compound, source, defect level below the conduction band [eV]
"InSb (deep level, thermal ionisation energy, for Cr)", experimental, 0.074
"Ge (acceptor, -/2-, substitutional, not corrected for capture barrier, for Ag)", experimental, 0.302
"Si (donor, optical ionisation energy, at liquid helium temperature, about 1e16 dopants per cm3, for Sb)", experimental, 0.0426
"Ge (acceptor, for Ag)", experimental, 0.09
"Si (diamond, single acceptor, for vacancy-oxygen pair (VO, A center))", experimental, 0.17
"GaP (acceptor, substitutional, for Ti, 77 to 350 K)", experimental, 0.5
"ZnO (P63mc, wurtzite, donor, interstitial Zn, first ionization, for Zn)", experimental, 0.05
"C (Fd-3m, diamond, donor, approximate, for P)", experimental, 0.6
"Ge (diamond, donor, approximate value, for As)", experimental, 0.01
"Si (donor, tentative assignment to pairs, for sulfur pair)", experimental, 0.37
"Ge (acceptor, 2-/3-, substitutional, not corrected for capture barrier, for Ag)", experimental, 0.144
"Si (interstitial boron-interstitial oxygen complex, after electron irradiation, for B_i-O_i)", experimental, 0.27
"Si (donor, oxygen thermal donor, for SiO4 complex)", experimental, 0.16
"SiC (4H, cubic site, n-type 50 um epilayer, for Ti)", experimental, 0.17
"SiC (P63mc, 4H, Z1/2 center, epitaxial layer, for C vacancy)", experimental, 0.63
"SiC (P63mc, 4H, donor, carbon site, shallower of two N levels, for N)", experimental, 0.053
"SiO2 (approximate; level associated with Na incorporation, for Na)", experimental, 2.4
"Si (deep double donor, for S)", experimental, 0.3
"C (diamond, donor, isolated neutral P, for P)", experimental, 0.62
"FeSi2 (β, donor, Fe site, heavily doped Fe0.985Co0.015Si2, for Co)", experimental, 0.033
"Si (n-type, after pulse annealing, for A-centre)", experimental, 0.18
"Si (acceptor (-/0), for vacancy-oxygen-hydrogen complex)", experimental, 0.31
"Ge (acceptor, -/2-, substitutional, for Ag)", experimental, 0.288
"GaP (donor, for Ge)", experimental, 0.204
"Ge (double acceptor, substitutional, -/2-, for Ni)", experimental, 0.299
Si (for Sn), experimental, 0.17
"Si (p-type Si, for Ti)", experimental, 0.24
"GaAs (shallow donor, Ga site, for Sn)", experimental, 0.006
"C (film, diamond, donor, photoionization energy from cross-section fit, epitaxial film, for P)", experimental, 0.6
"Si (acceptor, for Au-H complex)", experimental, 0.56
"SiC (4H, acceptor, Z2- level of Z1/2, activation energy, for C vacancy)", experimental, 0.71
"Si (acceptor, irradiated bulk Si, for vacancy-P pair)", experimental, 0.44